Laboratory data

When Ba0.4Na0.2NbO3 (mm2) is measured, the piezoelectric coefficient e24 is 3 C/m².